Measured properties

Experiment gives YbCl3 a melting point of 1143 K.

Experiments find that TiO2 has a melting point of 2085 K.

Experiments find that IF7 has a melting point of 279.5 K.

Experiments find that CoS has a melting point of 1455 K.

Experiment gives ZrI4 a melting point of 772 K.

Experiments find that NaH2PO4(H2O)2 has a melting point of 330.4 K.

Experiment gives HfBe13 a melting point of 1866 K.

Experiments find that WCl6 has a melting point of 548.15 K.

Experiment gives Nb (Im-3m, bcc) a melting point of 2742 K.

Experiment gives TlTe (I4/mcm, tetragonal) a melting point of 573 K.

Experiments find that BeAl2O4 (Pnma, chrysoberyl, Cr-doped (alexandrite)) has a melting point of 2143 K.

Experiment gives Ce (δ) a melting point of 1071 K.

Experiments find that Ho has a melting point of 1734 K.

Experiments find that IrSb3 (Im-3, skutterudite, incongruent (peritectic)) has a melting point of 1414 K.

Experiments find that HfO2 (approximate) has a melting point of 3050 K.

Experiment gives GdCl3 a melting point of 882.15 K.

Experiments find that TbI3 has a melting point of 1250 K.

Experiments find that PH3 (I) has a melting point of 139.66 K.

Experiments find that MoSi2 has a melting point of 2300 K.

Experiments find that Te5O4F22 (trans isomer) has a melting point of 349 K.

Experiments find that Re (hcp) has a melting point of 3459 K.

Experiment gives InCl3 a melting point of 841 K.

Experiment gives AlP (F-43m, zincblende) a melting point of 2800 K.

Experiments find that CuGaS2 (tetragonal) has a melting point of 1553 K.